Experimental results

MoB2 by measurement -> microindentation hardness 12.8 GPa
MoSi2 (load 0.5 N, 293 K) by measurement -> microindentation hardness 12 GPa
WC (ceramic) by measurement -> microindentation hardness 17.8 GPa
Si3N4 by measurement -> microindentation hardness 17 GPa
TiO2 (398 K) by measurement -> microindentation hardness 7.8457 GPa
Fe2B (film, load 50 gf, diffusion layer on C45 steel) by measurement -> microindentation hardness 15 GPa
Ge (Fd-3m, diamond structure) by measurement -> microindentation hardness 7.644 GPa
Al6Si2O13 (mullite, approximate value, 298 K) by measurement -> microindentation hardness 14 GPa
CuTlSe2 by measurement -> microindentation hardness 0.9 GPa
CuGaSe2 (I-42d, chalcopyrite) by measurement -> microindentation hardness 4.2 GPa
CaB6 (load 1 N, 298 K) by measurement -> microindentation hardness 16.2 GPa
Cr4B (load 0.5 N, 298 K) by measurement -> microindentation hardness 12.2 GPa
UB12 (load 1 N, 298 K) by measurement -> microindentation hardness 25.8 GPa
Al2O3 (R-3c, corundum, synthetic sapphire, load 1.96 N) by measurement -> microindentation hardness 25.498 GPa
OsB1.2 (298 K) by measurement -> microindentation hardness 16.1 GPa
ZnSnP2 by measurement -> microindentation hardness 6.5 GPa
Fe35Ni25Co15Cr20Al5 (polycrystal, fcc, annealed at 900 C for 100 h and 1000 C for 50 h) by measurement -> microindentation hardness 1.8 GPa
SiC (2003 K) by measurement -> microindentation hardness 0.9 GPa
Zr0.2Ta0.2Ti0.2Nb0.2Hf0.2B2 (ceramic, load 1.96 N) by measurement -> microindentation hardness 22.4 GPa
HfB2 (load 0.3 N, 298 K) by measurement -> microindentation hardness 28.4 GPa
CoB2 (0.5 N load, 298 K) by measurement -> microindentation hardness 25.3 GPa
Si3B3N7C4 (amorphous, polymer-derived, bulk density 1.92 g/cm3) by measurement -> microindentation hardness 11.4 GPa
CdTe (F-43m, sphalerite, 20 g load) by measurement -> microindentation hardness 0.6 GPa
ZnS by measurement -> microindentation hardness 3.5 GPa